Q: What unit cell has been measured for PrCo1.33Sn4.33 (PrRh1.33Sn4.33 type)?
A: a = 9.57 Å.

Q: What unit cell has been measured for NaVSe2?
A: a = 3.73 Å.

Task: give the experimental result for ThV2O7 (powder, β, orthorhombic).
Answer: unit cell a = 7.22 Å, b = 6.96 Å, c = 22.8 Å

Task: give the experimental result for NiPb (P63/mmc, NiAs type, 298 K).
Answer: unit cell a = 4.15 Å, c = 5.28 Å

Task: give the experimental result for Mn0.9Ge0.1Te (P63/mmc, NiAs type, 1148 K).
Answer: unit cell a = 4.22 Å

Task: give the experimental result for Li2HfF6 (P-31m, Li2ZrF6 type).
Answer: unit cell a = 4.97 Å, c = 4.64 Å

Task: give the experimental result for SrAl3(PO4)(SO4)(OH)6 (svanbergite).
Answer: unit cell a = 6.99 Å, c = 16.57 Å

Task: give the experimental result for (NH4)2NaBi(NO2)6 (cubic).
Answer: unit cell a = 10.99 Å

Task: give the experimental result for Ag1.33Pb1.33Sb1.33Te4 (tetragonal).
Answer: unit cell a = 4.4 Å, c = 6.22 Å

Task: give the experimental result for Si3N4 (β).
Answer: unit cell c = 2.91 Å

Task: give the experimental result for Nb3Ge (Pm-3n, A15, neutron irradiated to 3.4e19 n/cm2, disordered).
Answer: unit cell a = 5.17 Å

Q: What unit cell has been measured for NaBa3Si2B7O16(OH)4 (garrelsite)?
A: a = 14.64 Å, b = 8.47 Å.

Task: give the experimental result for Si3N4 (α (trigonal)).
Answer: unit cell c = 5.62 Å

Q: What unit cell has been measured for Mn2SiO4 (tephroite (olivine type))?
A: a = 4.9 Å, b = 10.6 Å, c = 6.25 Å.

Task: give the experimental result for V2O5 (orthorhombic).
Answer: unit cell a = 11.51 Å, b = 3.56 Å, c = 4.37 Å

Q: What unit cell has been measured for KH2PO4 (288 to 298 K)?
A: a = 7.45 Å, c = 6.97 Å.